Values from experiment

- AlN (ceramic, hot pressed, 2% porosity, 473 K): thermal conductivity (experimental) 29 W/(m K)
- V (260 K): thermal conductivity (experimental) 35 W/(m K)
- SrWO4 (I41/a, scheelite, along c): thermal conductivity (experimental) 2.948 W/(m K)
- NaAlSi3O8 (albite, 293 K): thermal conductivity (experimental) 2.31 W/(m K)
- BN (ceramic, hot-pressed, perpendicular to pressing direction, 373 K): thermal conductivity (experimental) 31 W/(m K)
- Ni (commercial purity, 99.5% Ni, 573 K): thermal conductivity (experimental) 63.6 W/(m K)
- W (Im-3m, bcc, 273 K): thermal conductivity (experimental) 190 W/(m K)
- Pb (293 K): thermal conductivity (experimental) 32.7 W/(m K)
- C (Fd-3m, diamond): thermal conductivity (experimental) 2092 W/(m K)
- Co0.75Ir0.25Sb3 (Im-3, skutterudite, lattice part, p-type, lightly doped, high density, 298 K): thermal conductivity (experimental) 3.3 W/(m K)
- SiO2 (amorphous, quartz glass, 500 K): thermal conductivity (experimental) 1.63 W/(m K)
- UO2 (unirradiated, 366 K): thermal conductivity (experimental) 7.79 W/(m K)